Laboratory data

When FeCl3 (molysite, 298.15 K) is measured, the formation enthalpy is -400 kJ/mol.